## BaTiO3
Measured results
piezoelectric coefficient e15: 33 C/m²